compound & method & shear modulus [GPa] \\
\hline
Al (Fm-3m, fcc, 99.5% purity) & experiment & 27 \\